La0.85Mg0.275Ti0.725O3 (ceramic, microwave frequency) by measurement -> static permittivity 42
BaO (298 K) by measurement -> static permittivity 34
LiF (100 Hz to 10 GHz, 298 K) by measurement -> static permittivity 9
CaY0.5Nb0.5O3 (ceramic, microwave frequency) by measurement -> static permittivity 31
BaSnO3 (at 2.5 MHz, 298 K) by measurement -> static permittivity 18
NH4H2PO4 (unclamped, in the basal plane) by measurement -> static permittivity 56
MgO (periclase) by measurement -> static permittivity 9.8
SiO2 (amorphous, low frequency (e.g. 60 Hz or 1 kHz)) by measurement -> static permittivity 3.84
CdS (P63mc, wurtzite, clamped, along c) by measurement -> static permittivity 9.53
BaTiO3 (tetragonal, constant stress, [111]-poled multidomain, 5.5 um domains, along [111], 298 K) by measurement -> static permittivity 2762
CaCO3 (aragonite, at about 100 MHz, along b) by measurement -> static permittivity 7.7
InAs (300 K) by measurement -> static permittivity 14.6
SiO2 (amorphous, at 1 MHz, 298 K) by measurement -> static permittivity 3.78
AgCl (at 5 K or lower, 5 K) by measurement -> static permittivity 9.5
Ba3ZnNb2O9 (ceramic, microwave frequency, sintered at 1390 C) by measurement -> static permittivity 40
GaSb (cubic) by measurement -> static permittivity 15.7